Measured properties

[lab-measured] CdS (chemically prepared surface, with Cu, 298 K): Schottky barrier for electrons = 0.47 eV
[lab-measured] InP ((100) face, n-type, chemically etched surface, with Au, 300 K): Schottky barrier for electrons = 0.53 eV
[lab-measured] Si (zero bias, with Au): Schottky barrier for electrons = 0.815 eV
[lab-measured] SiO2 (amorphous, film, with Pt, 298 K): Schottky barrier for electrons = 4.18 eV
[lab-measured] GaN (n-type, Pt/Ru bilayer contact, with Ru): Schottky barrier for electrons = 0.73 eV
[lab-measured] Al2O3 (film, lower-barrier interface of thin Al-Al2O3-Al sandwich, corrected for Schottky lowering, with Al): Schottky barrier for electrons = 1.49 eV
[lab-measured] In0.1Ga0.9N (film, 6e+17 carriers per cm³, n-type, Ir/Au bilayer contact, annealed at 400 C, with Ir): Schottky barrier for electrons = 0.71 eV
[lab-measured] GaAs (2e+16 carriers per cm³, n-type, As-stabilized MBE surface, with Ga): Schottky barrier for electrons = 1.06 eV
[lab-measured] Si (n-type Si, with NbSi2): Schottky barrier for electrons = 0.63 eV
[lab-measured] CdS (with RuO2): Schottky barrier for electrons = 0.5 eV
[lab-measured] Ga2O3 (β, Ni/Au contact, ideality factor 1.08, with Ni, 298 K): Schottky barrier for electrons = 1.1 eV
[lab-measured] Si ((111) face, type A epitaxial interface, 7-fold, ideality factor 1.4, with CoSi2): Schottky barrier for electrons = 0.78 eV